Task: give the experimental result for HgBa2Ca4Cu5O12 (tetragonal, oxygen content 12+delta).
Answer: superconducting temperature 110 K

Q: What superconducting temperature has been measured for Ti0.97Rh0.03?
A: 1.3 K.

Task: give the experimental result for YBa2(Cu0.97Ni0.03)4O8 (ceramic, 124 phase, zero resistance, nominal composition).
Answer: superconducting temperature 52 K

Q: What superconducting temperature has been measured for EuBa2Cu3O7 (approximate, as-prepared, oxygen content nominal (7-d))?
A: 90 K.

Q: What superconducting temperature has been measured for Hg (β)?
A: 3.9 K.

Q: What superconducting temperature has been measured for Bi2Sr2CaCu2O8 (approximate)?
A: 85 K.

Task: give the experimental result for RuSr2GdCu2O8 (ceramic, Ru-1212, zero resistance; oxygen deficient, 8-delta).
Answer: superconducting temperature 45 K

Q: What superconducting temperature has been measured for Pd2SnY (D0_3 (BiF3 type))?
A: 4.9 K.

Q: What superconducting temperature has been measured for SrAuSi3 (I4mm, polycrystal, BaNiSn3 type, zero magnetic field)?
A: 1.6 K.

Task: give the experimental result for C0.972B0.028 (Fd-3m, diamond, heavily boron-doped diamond, about 2.8 at.% total B, approximate value, synthesised at 8-9 GPa).
Answer: superconducting temperature 4 K

Q: What superconducting temperature has been measured for Re?
A: 1.7 K.

Task: give the experimental result for Nb3Sn (Pm-3n, A15, ordered, before irradiation).
Answer: superconducting temperature 18 K

Task: give the experimental result for SmO0.65F0.35FeAs.
Answer: superconducting temperature 52 K

Task: give the experimental result for V3Ga (without applied pressure).
Answer: superconducting temperature 14 K

Q: What superconducting temperature has been measured for YBa2Cu2.91Fe0.09O6.92 (tetragonal 1-2-3, onset)?
A: 76 K.

Task: give the experimental result for Cd (fixed-point device reference value).
Answer: superconducting temperature 0.52 K

Task: give the experimental result for YBa2Cu3O7 (film, 123, complete transition, film on (100) SrTiO3, oxygen content not determined, minor second phases).
Answer: superconducting temperature 88 K

Q: What superconducting temperature has been measured for Eu0.6Sn0.4Mo6S8Br0.1 (ceramic, Chevrel phase)?
A: 7.8 K.

Task: give the experimental result for In (bulk).
Answer: superconducting temperature 3.4 K

Q: What superconducting temperature has been measured for Ir0.287O0.14Ti0.573 (E9_3)?
A: 5.5 K.

Q: What superconducting temperature has been measured for PdTh2 (C16)?
A: 0.85 K.

Q: What superconducting temperature has been measured for SrTiO3?
A: 0.35 K.

Q: What superconducting temperature has been measured for Al2CMo3 (A13)?
A: 10 K.

Task: give the experimental result for RuSr2GdCu2O8.
Answer: superconducting temperature 48 K

Q: What superconducting temperature has been measured for YBa2Cu4O8 (polycrystal, 1-2-4)?
A: 80 K.

Task: give the experimental result for Pd2HfIn (Fm-3m, polycrystal, Heusler, bulk transition; broad onset already at about 3.1 K).
Answer: superconducting temperature 2.4 K

Q: What superconducting temperature has been measured for V3Ge (Pm-3n, A15, composition approximate)?
A: 6 K.

Task: give the experimental result for Nb3Al (Pm-3n, polycrystal, A15, wire or tape, laser or electron-beam irradiated, annealed at 700 C).
Answer: superconducting temperature 18 K

Task: give the experimental result for C (Fd-3m, film, diamond, B-doped, 1.6e21 B per cm3, onset, nanocrystalline).
Answer: superconducting temperature 2.7 K

Q: What superconducting temperature has been measured for YBa2Cu3O6.7?
A: 58 K.

Q: What superconducting temperature has been measured for NbTi (film, ion-beam sputtered, about 1 at.% O)?
A: 9.7 K.

Task: give the experimental result for TiO.
Answer: superconducting temperature 1 K